Laboratory data

Experiments find that SiO2 (quartz, average velocity for the mineral) has a longitudinal speed of sound of 6050 m/s. Experiment gives Ir (polycrystal, 293 K) a longitudinal speed of sound of 5285 m/s. Experiments find that Cd3P2 (polycrystal) has a longitudinal speed of sound of 4200 m/s. Experiments find that GaP (F-43m, zincblende, along [111], 300 K) has a longitudinal speed of sound of 6648 m/s. Experiment gives CaCO3 (R-3c, calcite, average over directions) a longitudinal speed of sound of 6700 m/s. Experiments find that Bi (trigonal, 293 K) has a longitudinal speed of sound of 2298 m/s. Experiment gives Zn3As2 (polycrystal) a longitudinal speed of sound of 4080 m/s. Experiment gives Au (polycrystal) a longitudinal speed of sound of 3210 m/s.